Measured properties

[experimental] Cr2Ho2C3: monoclinic angle β = 106.31 °
[experimental] Cu2Ca2Si3O10(H2O)2 (kinoite): monoclinic angle β = 96.1 °
[experimental] Ag3Pb10Sb11S28 (owyheeite, monoclinic): monoclinic angle β = 90.359 °
[experimental] ZnVSe2O7 (monoclinic): monoclinic angle β = 117.07 °
[experimental] Am(IO3)3 (β, P2_1/n setting): monoclinic angle β = 96.95 °
[experimental] TlGdTe2 (monoclinic): monoclinic angle β = 110 °
[experimental] K2PaF7: monoclinic angle β = 125.17 °
[experimental] Al2(PO4)(VO4)(H2O)8 (schoderite, monoclinic): monoclinic angle β = 91.77 °
[experimental] Ca2SiO4 (powder, β, P21/n setting, sintered at 1100 °C): monoclinic angle β = 94.5 °
[experimental] Te(OH)6(Cs2H2P2O7): monoclinic angle β = 106.54 °
[experimental] Ba7CuFe6F34: monoclinic angle β = 101.47 °
[experimental] Pb(UO2)SiO4(H2O) (kasolite): monoclinic angle β = 104.22 °